According to lab measurements, Ag (drawn, annealed) has a Poisson's ratio of 0.37. According to lab measurements, Lu (P63/mmc, hcp) has a Poisson's ratio of 0.27. In the laboratory, MgGa2O4 (Fd-3m, spinel, derived from measured stiffnesses, along [100], 295 K) shows a Poisson's ratio of 0.35. According to lab measurements, Cu (polycrystal, annealed electrolytic copper, 293 K) has a Poisson's ratio of 0.35. According to lab measurements, AlN (ceramic) has a Poisson's ratio of 0.24. According to lab measurements, SiO2 (amorphous, silica glass, 273 K) has a Poisson's ratio of 0.19. According to lab measurements, ZnS (F-43m, zincblende) has a Poisson's ratio of 0.32. In the laboratory, UN (Fm-3m, polycrystal, NaCl type, adiabatic, porosity fit at zero porosity, 298 K) shows a Poisson's ratio of 0.28. In the laboratory, Si3N4 (ceramic, gas-pressure sintered, 95-99% dense) shows a Poisson's ratio of 0.25. In the laboratory, W (annealed, 298 K) shows a Poisson's ratio of 0.28. According to lab measurements, MgSiO3 (orthorhombic, Hill average from single-crystal elastic constants, 298 K) has a Poisson's ratio of 0.22. In the laboratory, KAlSi3O8 (orthoclase) shows a Poisson's ratio of 0.29.